{"formula": "FeNi (P4/mmm, L1_0, 298 K)", "source": "measured", "saturation magnetisation [T]": 1.6}
{"formula": "Ba3Co2Fe24O41 (hexagonal)", "source": "measured", "saturation magnetisation [T]": 0.34}
{"formula": "Y1.4Sm0.3Lu0.4Ca0.9Fe4.1Ge0.9O12 (Ia-3d, film, garnet)", "source": "measured", "saturation magnetisation [T]": 0.024}
{"formula": "Er3Fe5O12 (garnet, 295 K)", "source": "measured", "saturation magnetisation [T]": 0.124}
{"formula": "CuFe2O4 (spinel, after slow cooling)", "source": "measured", "saturation magnetisation [T]": 0.17}
{"formula": "Sm1.2Lu1.8Fe4.9Sc0.1O12 (film, garnet)", "source": "measured", "saturation magnetisation [T]": 0.197}
{"formula": "Ni0.44Fe0.56 (film, nominal Ni45Fe55, taken as wt%)", "source": "measured", "saturation magnetisation [T]": 1.7}
{"formula": "BaFe12O19 (P63/mmc, film, M-type hexaferrite (magnetoplumbite), sputtered perpendicular film)", "source": "measured", "saturation magnetisation [T]": 0.478}
{"formula": "Mn3Ga (I4/mmm, film, D0_22, on Pt (001), grown at 350 C, 300 K)", "source": "measured", "saturation magnetisation [T]": 0.139}
{"formula": "Ni (293 K)", "source": "measured", "saturation magnetisation [T]": 0.617}
{"formula": "Fe3O4 (magnetite, spinel, 0 K)", "source": "measured", "saturation magnetisation [T]": 0.641}
{"formula": "Y2.97Ho0.03Fe5O12 (polycrystal, garnet, 298 K)", "source": "measured", "saturation magnetisation [T]": 0.178}
{"formula": "Mn0.5Fe2.5O4 (195 K)", "source": "measured", "saturation magnetisation [T]": 0.616}
{"formula": "Mn0.5Zn0.5Fe2O4 (saturation 4piMs of ferrite sample)", "source": "measured", "saturation magnetisation [T]": 0.15}
{"formula": "Ni0.3Zn0.7Fe2O4 (ceramic)", "source": "measured", "saturation magnetisation [T]": 0.42}
{"formula": "Co0.04Fe2.96O4 (powder)", "source": "measured", "saturation magnetisation [T]": 0.522}